## CsI (Tl-activated, approximate)
Experimental results
band gap: 6.2 eV

## Cu2O (direct, dipole-forbidden, low temperature, exciton series limit, optical absorption)
Experimental results
band gap: 2.17 eV

## Na2KSb (cesium-treated photocathode)
Experimental results
band gap: 1.0 eV

## Hg0.584Cd0.416Te (infrared absorption, 300 K)
Experimental results
band gap: 0.47 eV

## PbS (direct, 0 K)
Experimental results
band gap: 0.29 eV

## Sn17Zn7P22Br8 (298 K)
Experimental results
band gap: 0.11 eV

## CdGeAs2 (chalcopyrite, direct, lowest interband transition A)
Experimental results
band gap: 0.57 eV

## CuInS2 (I-42d, film, chalcopyrite, Cu-rich film, Cu/In ratio 1.3)
Experimental results
band gap: 1.48 eV

## CdSe (direct)
Experimental results
band gap: 1.71 eV

## Cu2ZnSiS4 (orthorhombic, wurtzite-derived)
Experimental results
band gap: 3.04 eV

## SiC (P63mc, 6H, indirect, 298 K)
Experimental results
band gap: 3.02 eV

## ZnO (P63mc, wurtzite, approximate value)
Experimental results
band gap: 3.2 eV

## (Cs6I0.6Cl0.4)2Cs5(Ga15Ge9Se48) (tetragonal)
Experimental results
band gap: 2.8 eV

## CuInSe2 (film, electrodeposited, electrolyte electroreflectance)
Experimental results
band gap: 0.99 eV

## ZnSe (300 K)
Experimental results
band gap: 2.8 eV

## GeS (B16)
Experimental results
band gap: 1.77 eV